Reported measurements

| composition | refractive index, measured |
|---|---|
| Na2CaMg5Si8O22F2 (at 589 nm, fluor-richterite, monoclinic amphibole, least principal value) | 1.603 |
| C (Fd-3m, at 486 nm, diamond) | 2.44 |
| TlBr0.457I0.543 (at 579.1 nm, 298 K) | 2.625 |
| Fe2(SeO3)3(H2O)6 (P21/c, at 589 nm, mandarinoite, middle principal value) | 1.8 |
| CaSe (at 589 nm) | 2.274 |
| InN (P63mc, wurtzite) | 2.8 |
| Cu(UO2)2(SO4)2(OH)2(H2O)8 (at 589 nm, johannite, middle principal value) | 1.595 |
| SiO2 (quartz, average over polarisations, millimetre wave, about 245 GHz) | 2.13 |
| FeF2 (at 589 nm, tetragonal, in the basal plane, 298 K) | 1.514 |
| Al2SiO5 (at 589 nm, andalusite, natural mineral, greatest principal value) | 1.642 |
| Ca5(AsO4)3OH (at 589 nm, along c) | 1.684 |
| Y2GeO5 (at 589 nm, greatest principal value) | 1.848 |